Experimental results

Si (derived from measured stiffness coefficients, along [110]) by measurement -> shear modulus 62 GPa
NaBrO3 (cubic, Hill average of single-crystal constants, adiabatic, 298 K) by measurement -> shear modulus 17 GPa
CsI (Pm-3m, polycrystal, CsCl structure, Voigt-Reuss-Hill average of single-crystal constants, 298 K) by measurement -> shear modulus 7.1 GPa
Al (99.99% purity, 293 K) by measurement -> shear modulus 26 GPa
Pd (cast) by measurement -> shear modulus 51 GPa
Fe (Im-3m, α, bcc) by measurement -> shear modulus 83 GPa
Ag ((111) face, relaxed modulus for {111}<11-2> slip system, derived from measured elastic constants, not polycrystal average, along [11-2]) by measurement -> shear modulus 22 GPa
Pt (293 K) by measurement -> shear modulus 61 GPa
MgO (Fm-3m, periclase) by measurement -> shear modulus 131 GPa
Pb(Mg0.3333Nb0.6667)0.7Ti0.3O3 (ceramic, after DC poling) by measurement -> shear modulus 27 GPa
Si3N4 (β) by measurement -> shear modulus 122 GPa
Ni (polycrystal, commercially pure nickel, grade Ni200, 373 K) by measurement -> shear modulus 78 GPa
Pt (average of experimental values, 298 K) by measurement -> shear modulus 55 GPa
Ni2SiO4 (Pnma, olivine, isotropic average, 298 K) by measurement -> shear modulus 80 GPa
Na2Al2Si3O10(H2O)2 (natrolite, isotropic average, 298 K) by measurement -> shear modulus 27 GPa
Au (444 K) by measurement -> shear modulus 26 GPa
Au by measurement -> shear modulus 30 GPa
Ca3Al2(SiO4)3 (grossular) by measurement -> shear modulus 107 GPa
Al2O3 (ceramic, dense, grain size 1-2 um, 298 K) by measurement -> shear modulus 166 GPa
MgO (isotropic average, 100 K) by measurement -> shear modulus 132 GPa
KF (Fm-3m, polycrystal, NaCl structure, Voigt-Reuss-Hill average of single-crystal constants, 298 K) by measurement -> shear modulus 17 GPa
BaSO4 (barite, isotropic polycrystal average) by measurement -> shear modulus 23 GPa
Ti3AlCN by measurement -> shear modulus 137 GPa
Mo0.682Re0.318 (polycrystal, bcc, vacuum melted, 293 K) by measurement -> shear modulus 137 GPa
Si (low-temperature limit) by measurement -> shear modulus 67 GPa
W (treated as isotropic solid) by measurement -> shear modulus 160 GPa
Cu (Fm-3m, fcc) by measurement -> shear modulus 48 GPa
CoSb3 (Im-3, skutterudite, 99% dense, 298 K) by measurement -> shear modulus 61 GPa
Al2O3 (sapphire, 293 K) by measurement -> shear modulus 148 GPa